Reported measurements

compound	Young's modulus (lab-measured) [GPa]
Ru (hcp)	412
Mo2C	540
C (graphite, whisker, tensile modulus along whisker axis)	1000
Zn (polycrystal, rolled)	82.87
Ta2Be17 (266 K)	310
TiC (sample density 4.5 g/cm3, 293 K)	350
Pd (polycrystal, cast rod)	112.58
SiC (ceramic, α, sintered)	407
Cu (polycrystal, 99.997% pure, cold-drawn rod, 298 K)	123
Mo (Im-3m, bcc)	328
SiC (ceramic, hot-pressed, with sintering additives)	440
Cr (fully annealed bulk, 300 K)	278
W (bcc)	397
Pt (polycrystal, melted, annealed, 298 K)	155
Hf (alpha, hcp, 293 K)	137
Cu0.53Ni0.47 (nominal 55Cu-45Ni by weight, 293 K)	150.44